{"formula": "ErCo3B2 (P6/mmm, 298 K)", "source": "experimental", "unit cell": "a = 5.005 Å"}
{"formula": "BaTiO3 (P4mm, tetragonal, 299 K)", "source": "experimental", "unit cell": "a = 3.993 Å, c = 4.038 Å"}
{"formula": "ScTe (P63/mmc, NiAs type)", "source": "experimental", "unit cell": "a = 4.13 Å, c = 6.749 Å"}
{"formula": "K2FeC60 (powder, fcc, nominal composition, from Fe3+ chloride)", "source": "experimental", "unit cell": "a = 14.23 Å"}
{"formula": "Mg4Eu (P63/mmc, Mg4Sr type)", "source": "experimental", "unit cell": "c = 28.051 Å"}
{"formula": "Fe0.5Mg0.5Ti2O5 (armalcolite (pseudobrookite type), Bbmm setting, quenched from 1200 C, 297 K)", "source": "experimental", "unit cell": "a = 9.776 Å, b = 10.021 Å, c = 3.75 Å"}
{"formula": "CaSe (Fm-3m, B1)", "source": "experimental", "unit cell": "a = 5.932 Å"}
{"formula": "Ba0.5U0.5F3 (DO6, small cell, a smaller by sqrt(3))", "source": "experimental", "unit cell": "a = 4.28 Å, c = 7.48 Å"}